When SmTiO3 is measured, the magnetic order is antiferromagnetic. When Gd3Fe5O12 (Ia-3d, garnet) is measured, the magnetic order is ferrimagnetic. Researchers measured Bi0.9Pb0.1Fe0.9Ti0.1O3 (G-type) and found that its magnetic order is antiferromagnetic. Researchers measured TbCu6Al6 (I4/mmm, ThMn12 type) and found that its magnetic order is antiferromagnetic. When Sc3In (weak itinerant ferromagnet) is measured, the magnetic order is ferromagnetic. When MnCoSi (Pnma, TiNiSi type, noncollinear double helix) is measured, the magnetic order is antiferromagnetic. When NiF2 (canted spins, weak ferromagnetism) is measured, the magnetic order is antiferromagnetic. When CeInAg2 (Fm-3m, L21 Heusler, first-type) is measured, the magnetic order is antiferromagnetic. Researchers measured Ni3Mn (ordered, atomically ordered state, after annealing) and found that its magnetic order is ferromagnetic. Researchers measured Er2ZrS5 (powder) and found that its magnetic order is antiferromagnetic. When EuS (8e+19 carriers per cm³, doped n-type) is measured, the magnetic order is ferromagnetic. Researchers measured MnSe2 (complex order) and found that its magnetic order is antiferromagnetic. Researchers measured Yb2O3 (Ia-3) and found that its magnetic order is antiferromagnetic. When Pr0.5Sr0.5MnO3 (Fmmm, below 140 K) is measured, the magnetic order is antiferromagnetic. When Fe3Sn2 (R-3m) is measured, the magnetic order is ferromagnetic. Researchers measured K2FeO4 (K2SO4 type) and found that its magnetic order is antiferromagnetic.